Measured properties

- Fe2O3 (at 700 nm, hematite, minimum): reflectance (experimental) 23 %
- CoAs3 (at 546 nm, skutterudite): reflectance (experimental) 54.4 %
- Cr (at 2296 nm): reflectance (experimental) 78.8 %
- NiAs (P63/mmc, niccolite, green light, along c): reflectance (experimental) 42.8 %
- Cu2SnS3 (at 580 nm, mohite): reflectance (experimental) 25.7 %
- TlCu5SbS2 (at 640 nm, rohaite, R1, minimum for polarised light): reflectance (experimental) 23.1 %
- Al (film, at 400 nm, freshly evaporated): reflectance (experimental) 92.4 %
- ZnCr2S4 (Fd-3m, at 640 nm, kalininite, spinel, natural mineral with minor Cu, V and Sb): reflectance (experimental) 33.8 %
- Fe (at 9000 nm, bulk metal, 298 K): reflectance (experimental) 93.8 %
- MnO (Fm-3m, at 546 nm, halite structure): reflectance (experimental) 13.9 %
- Pb4FeSb6S14 (at 370 nm, jamesonite, mean over grains, unpolarised, in air): reflectance (experimental) 34.1 %
- Pd11Sb2As2 (Fd-3m, at 400 nm, isomertieite, polished section): reflectance (experimental) 43.2 %